Reported measurements

Fe3C (alpha-cementite) was studied experimentally, and its formation enthalpy equals 22.6 kJ/mol.

As measured, AgNO3 (298 K) is found to have a formation enthalpy of -120 kJ/mol.

As measured, K2O (constant-enthalpy free-energy fit from 298 K, 298 K) is found to have a formation enthalpy of -361.5 kJ/mol.

FeS2 was studied experimentally, and its formation enthalpy equals -178.2 kJ/mol.